Task: give the experimental result for Si (maximum, for Au, 1573 K).
Answer: solid solubility 1e+17 per cm³

Q: What solid solubility has been measured for Si (some tabulated values extrapolated from lower temperatures, for Fe, 1473 K)?
A: 2e+16 per cm³.

Q: What solid solubility has been measured for InAs (Zn and S co-doped, Zn/S = 3:1, for Zn + S, 1173 K)?
A: 5.8e+20 per cm³.

Q: What solid solubility has been measured for Ge (maximum, for O, 1210 K)?
A: 1.3e+18 per cm³.

Task: give the experimental result for Si (total Ag, including trapped atoms, for Ag, 1458 K).
Answer: solid solubility 2.1e+15 per cm³

Task: give the experimental result for SiC (P63mc, (0001) face, 6H, silicon face, for B, 2498 K).
Answer: solid solubility 7e+19 per cm³

Q: What solid solubility has been measured for SiC (for B, 1973 K)?
A: 3e+19 per cm³.

Task: give the experimental result for SiC (introduced during growth, for B, 2773 K).
Answer: solid solubility 3.6e+20 per cm³

Q: What solid solubility has been measured for CdTe (stoichiometry not precisely defined, for P, 1253 K)?
A: 4e+18 per cm³.

Task: give the experimental result for InAs (Zn and Se together, Zn/Se = 1:3, for Zn+Se, 973 K).
Answer: solid solubility 2.8e+20 per cm³

Task: give the experimental result for Si (maximum, at 1200 C, for Ga, 1473 K).
Answer: solid solubility 4e+19 per cm³

Q: What solid solubility has been measured for SiC (maximum, doped during sublimation growth, for B)?
A: 2.5e+20 per cm³.

Q: What solid solubility has been measured for SiC (maximum, at high growth temperature, for Li)?
A: 1.8e+18 per cm³.

Q: What solid solubility has been measured for SiC (P63mc, 6H, at above 2500 C, for Sb)?
A: 8e+16 per cm³.

Task: give the experimental result for Si (some tabulated values extrapolated from lower temperatures, for As, 1473 K).
Answer: solid solubility 2e+21 per cm³

Task: give the experimental result for SiC (maximum, at high growth temperature, for Be).
Answer: solid solubility 8e+20 per cm³